Measured properties

compound, source, Poisson's ratio
"CsBr (Pm-3m, polycrystal, CsCl structure, Voigt-Reuss-Hill average of single-crystal constants, 298 K)", lab-measured, 0.266
"Cu0.7Zn0.3 (brass, 70% Cu 30% Zn)", lab-measured, 0.37
"LiTaO3 (trigonal, Hill average of measured adiabatic single-crystal elastic constants, 298 K)", lab-measured, 0.207
"PbSe (Fm-3m, rock salt)", lab-measured, 0.29
Co (hexagonal), lab-measured, 0.31
"CsPbCl3 (Pm-3m, cubic perovskite, isotropic Hill average from single-crystal elastic constants, 323 K)", lab-measured, 0.373
NbC, lab-measured, 0.21
"U (polycrystal, alpha, 298 K)", lab-measured, 0.2
"Si3N4 (ceramic, density 3.2 g/cm3)", lab-measured, 0.27
"Si3N4 (ceramic, average over several tests)", lab-measured, 0.26
"CaSO4 (Cmcm, anhydrite)", lab-measured, 0.28
"Cu (annealed, 773 K)", lab-measured, 0.358
"TeO2 (amorphous, 298 K)", lab-measured, 0.233
"Pb (polycrystal, 300 K)", lab-measured, 0.42
"CsI (adiabatic, Hill average of single-crystal elastic constants, 298 K)", lab-measured, 0.255
"Al2O3 (ceramic, 99.6% pure, 3.88 g/cm3)", lab-measured, 0.2